Experimental results

## Ir (at 1000 nm, native iridium, cubic, natural mineral, mean, may contain Os, Ru, Pt)
Experimental results
reflectance: 77.4 %

## Ag (film, at 750 nm, freshly evaporated mirror coating)
Experimental results
reflectance: 98.6 %

## GaAs (at 250 nm, typical value, 298 K)
Experimental results
reflectance: 60 %

## CdF2 (at 33800 nm, reststrahlen peak maximum, 298 K)
Experimental results
reflectance: 75 %

## CaWO4 (I41/a, at 470 nm, scheelite, polished mineral surface, in air)
Experimental results
reflectance: 10 %

## AgFe2S3 (Pmmn, at 580 nm, argentopyrite, R2, higher reflectance of anisotropic section)
Experimental results
reflectance: 35.8 %

## C (Fd-3m, at 589.3 nm, diamond, 293 K)
Experimental results
reflectance: 17.2 %

## Ag (film, at 8000 nm)
Experimental results
reflectance: 99.5 %

## Cd (at 2000 nm)
Experimental results
reflectance: 87 %

## Mo (Im-3m, at 650 nm, bcc, 298 K)
Experimental results
reflectance: 57.6 %

## CoAsS (cobaltite, in air)
Experimental results
reflectance: 56.2 %

## Pb4FeSb6S14 (P21/c, at 400 nm, jamesonite, R2, maximum for polarised light)
Experimental results
reflectance: 42.5 %